Experiments find that Ni0.78Fe0.22 (Fm-3m, powder, fcc, from room-temperature magnetisation, 293 K) has a saturation moment per atom of 1.01 μB. Experiments find that Co0.2Zn0.8Fe2O4 (Fd-3m, spinel, 0 K) has a saturation moment per atom of 0.58 μB. Experiments find that CuCr2Te4 (spinel) has a saturation moment per atom of 0.704 μB. Experiment gives Mn0.5Cr0.5O2 (Pnnm, orthorhombically distorted rutile, CaCl2 type) a saturation moment per atom of 0.107 μB.